compound, source, electron mass [m_e]
"Hg0.85Cd0.15Te (1.6e+18 carriers per cm³, at Fermi level, degenerate n-type, 4 K)", measured, 0.038
"GaAs (very low temperature, conduction-band minimum at zone centre)", measured, 0.067
"InSb (F-43m, zincblende, 77 K)", measured, 0.015
Si, measured, 0.33
InP, measured, 0.086
InSb (from bound carriers), measured, 0.015
"Si (Fd-3m, diamond, longitudinal, 1.3 to 4.2 K)", measured, 0.92
"InSb (F-43m, zincblende, 300 K)", measured, 0.015
"GaAs (density-of-states, 4.2 K)", measured, 0.067
"GaAs (density-of-states, 300 K)", measured, 0.066
"InN (low doping, approximate)", measured, 0.07
"InAs (F-43m, zincblende, Gamma valley)", measured, 0.026
"GaSb (F-43m, sphalerite, zone-centre minimum)", measured, 0.045
"GaAs (central valley, low field)", measured, 0.07
"Ga0.41In0.59Sb (polycrystal, 300 K)", measured, 0.021
"AlAs (F-43m, zincblende, conductivity)", measured, 0.26
"GaP0.72As0.28 (2.5e+18 carriers per cm³, n-type, 300 K)", measured, 0.47
CuCl (cubic), measured, 0.42
PbS, measured, 0.15
"InAs0.82Sb0.18 (polycrystal, 3.7e+16 carriers per cm³, 300 K)", measured, 0.015
"GaN (P63mc, wurtzite, Gamma valley, approximately isotropic)", measured, 0.2
"BaSnO3 (Pm-3m, film, 1.6e+19 carriers per cm³, cubic perovskite, n-type, at or below this carrier density)", measured, 0.19
"InP (n-type, band-edge mass extrapolated to zero field, 77 K)", measured, 0.077
InAs (from Drude analysis), measured, 0.02
TlSe (density-of-states), measured, 0.3
"SiC (X-point minimum, n-type, photon energy 10.4 meV, transverse)", measured, 0.25
"C (Fd-3m, diamond, n-type, deduced from donor excited states, transverse)", measured, 0.31
CuBr (from emission band temperature shift), measured, 0.28
"InSb (density-of-states, per valley, 300 K)", measured, 0.014
GaAs (low field), measured, 0.068
"Si (density-of-states, including valley degeneracy)", measured, 1.1
InP (density-of-states), measured, 0.073